Forbidden gap
- Rb4Pb(PSe4)2: 2.22 eV
- Cs4GeP4S12: 3.1 eV